| compound | unit cell, measured |
|---|---|
| ZrOs2 (P63/mmc, MgZn2 type (C14)) | a = 5.19 Å, c = 8.53 Å |
| Mo3P (I-4, Fe3P type) | a = 9.73 Å |
| Cs2CuF4 (I4/mmm, K2NiF4 type) | a = 4.41 Å, c = 14.03 Å |
| EuRhO3 (orthorhombic) | a = 5.3 Å, b = 5.76 Å, c = 7.68 Å |
| (NH4)3AlF6 | a = 8.92 Å |
| Na6(Sb12O18)(SbSe3)2Na1.86Sb0.14(OH)2.28(H2O)4.02 (P63/m, cetineite type) | a = 14.42 Å, c = 5.57 Å |
| ThO2 (face-centred cubic) | a = 5.59 Å |
| Ba8.01Ga15.80In0.10Sn30.1 (I-43m, 3.1e+19 carriers per cm³, type-VIII clathrate, n-type, 300 K) | a = 11.61 Å |
| Tl0.267Rb0.267Fe2Se2 (I4/mmm, powder, I4/mmm 122 phase, minority phase in phase-separated crystals, along c, 400 K) | c = 14.89 Å |
| LuCo3 (R-3m, PuNi3 type) | a = 4.96 Å, c = 24.1 Å |
| NbSe2 (P63/mmc, 2H) | a = 3.45 Å |
| ZrRu2 (P63/mmc, MgZn2 type (C14)) | a = 5.14 Å, c = 8.51 Å |